Experimental results

| formula | electron mobility [cm²/(V s)], experimental |
|---|---|
| In0.53Ga0.47As (F-43m, zincblende, 300 K) | 8450 |
| GaAs (2.7e+17 carriers per cm³, n-type, unirradiated, annealed, Hall, 77 K) | 4230 |
| InP (2.4e+18 carriers per cm³, n-type, Ge-doped, 297 K) | 1420 |
| GaSb (pulled, est. impurities 1e18 cm-3, 77 K) | 6000 |
| Cd3P2 (1.1e+17 carriers per cm³, Hall, 1.6 to 4.2 K) | 32000 |
| GaP (representative value, 298 K) | 120 |
| GaP0.7As0.3 (film, epitaxial on (100) GaAs, undoped, n = 5e15-1e16 cm-3, 300 K) | 500 |
| Ga0.47In0.53As (film, 2e+15 carriers per cm³, n-type, LPE layer, 300 K) | 13800 |
| Ge (Fd-3m, diamond, donor density about 1e15 cm-3, 300 K) | 3900 |
| Ga2O3 (film, 1.8e+17 carriers per cm³, β, n-type, Si-doped homoepitaxial (001) layer, 298 K) | 111 |
| InP (film, 1e+14 carriers per cm³, undoped epitaxial layer, 4000 G, Hall, 300 K) | 5500 |
| ZnO (film, 2.4e+18 carriers per cm³, n-type, Te-doped, Hall) | 11 |
| Ga2O3 (β, vertical Schottky diode on (-201) substrate, current normal to surface) | 125 |
| Ca (Hall, 298 K) | 51.6 |
| CdS (hexagonal, 300 K) | 350 |
| ZnSe (lightly doped, 300 K) | 530 |
| GaAs0.6P0.4 (highest experimental value, Hall, 77 K) | 17000 |
| GaAs (film, high-purity epitaxial layer, 40 K) | 335000 |
| Te (trigonal, in the basal plane, 298 K) | 1150 |
| SiC (P63mc, 4H, maximum, 300 K) | 900 |
| InP (F-43m, film, sphalerite, n-type epitaxial on InP:Fe, highest value, 77 K) | 16600 |
| Bi2S2.52Se0.29Cl0.19 (Pnma, polycrystal, 4.5e+19 carriers per cm³, orthorhombic, n-type, textured, SPS-sintered, >90% dense, measured perpendicular to pressing direction, 298 K) | 32.8 |
| In2O3 (film, 4.3e+20 carriers per cm³, Ti-doped, pulsed laser deposited on sapphire at 600 C) | 159 |
| InP (film, 1.5e+15 carriers per cm³, n-type epitaxial layer, carriers = net donor density, Hall, 77 K) | 59800 |
| In0.72Ga0.28As0.60P0.40 (film, 5.2e+17 carriers per cm³, Sn-doped n-type LPE layer, nominal composition, Hall, 300 K) | 1839 |
| Ba7.93Ga15.76Ge0.08Sn30.24 (I-43m, 2.8e+19 carriers per cm³, type-VIII clathrate, n-type, Hall, 300 K) | 67 |
| SnSe0.98Br0.02 (polycrystal, 5.9e+17 carriers per cm³, n-type, nominal composition, grain-boundary limited, Hall) | 0.87 |
| GaAs (film, 1e+14 carriers per cm³, n-type, undoped MO-VPE layer, 77 K) | 90000 |
| ZnO (298 K) | 230 |
| GaAs (film, 6.1e+15 carriers per cm³, n-type epitaxial layer, 3 kG, carrier density at 300 K, Hall, 77 K) | 33000 |
| ZnO (film, 4.3e+20 carriers per cm³, Al-doped, deposited at 170 C) | 7 |
| ZnO (film, Al-doped, pulsed laser deposited) | 47.6 |